Experimental results

KH2PO4 (at 200 nm, absolute index, in the basal plane, 298 K) | experimental | refractive index 1.6226
(NH4)2S2O8 (at 589 nm, greatest principal value) | experimental | refractive index 1.587
RbCl (at 248 nm) | experimental | refractive index 1.6
Ag (film, at 370 nm, vacuum-deposited thin film) | experimental | refractive index 0.06
TeO2 (at 633 nm) | experimental | refractive index 2.27
Mg2Ge | experimental | refractive index 3.73
As2S3 (at 671 nm, orpiment, lithium line, middle principal value) | experimental | refractive index 2.72
Fe (film, at 2500 nm, indicative, varies with preparation) | experimental | refractive index 4.149
Ca2B5O9(OH)(H2O) (P-1, at 589 nm, tyretskite, middle principal value) | experimental | refractive index 1.642
BeO (at 589 nm, before irradiation, least principal value) | experimental | refractive index 1.719
Na6Ca(CO3)(AlSiO4)6(H2O)2 (at 589 nm, cancrinite) | experimental | refractive index 1.52
CaTiO3 (at 589 nm, perovskite, natural mineral, approximate value) | experimental | refractive index 2.38